## HgCl (323 K)
Measured results
heat capacity: 50.6 J/(mol K)

## Cr (bcc, 273 to 373 K)
Measured results
heat capacity: 22.6 J/(mol K)